Measured properties

According to lab measurements, KBr (Fm-3m, rock-salt) has a Vickers hardness of 13 kgf/mm². In the laboratory, TaSi2 (HV 0.10 (100 gf load)) shows a Vickers hardness of 1250 kgf/mm². According to lab measurements, Ti30Zr35Nb30Ta5 (polycrystal, deformed, annealed 2 h at 1000 C) has a Vickers hardness of 260 kgf/mm². According to lab measurements, Al2O3 (corundum, microhardness) has a Vickers hardness of 2800 kgf/mm².